Experimental results

composition	refractive index (measured)
BaB2O4 (R3c, at 1064 nm, β, in the basal plane, 298 K)	1.7
Ca9B26O34(OH)24Cl4(H2O)13 (P1, at 589 nm, pringleite, least principal value)	1.5
CaSO4 (at 656 nm, anhydrite, middle principal value)	1.6
MgAl6O10 (at 589 nm, spinel, synthetic)	1.7
Hf (at 488 nm, along c)	2.9
KF(H2O)2	1.4
BAsO4 (at 589 nm, tetragonal)	1.7
Ca2(UO2)3(PO4)2(OH)4(H2O)4 (at 589 nm, phurcalite, biaxial crystal)	1.7
SiC (P63mc, 6H, infrared, in the basal plane, 300 K)	2.5
Zn4Si2O7(OH)2(H2O) (at 589 nm, hemimorphite, yellow light, greatest principal value)	1.6
Ca(UO2)2V2O8(H2O)4 (at 589 nm, tyuyamunite, greatest principal value)	2
Se (amorphous, at 400 nm, glassy)	2.9
CdGeAs2 (in the basal plane)	3.5
SbSI (at 633 nm, ferroelectric, along c, 285 K)	4.4
KH2PO4 (at 347 nm, in the basal plane)	1.5
KAlSiO4 (at 589 nm, kalsilite, hexagonal, greatest principal value)	1.5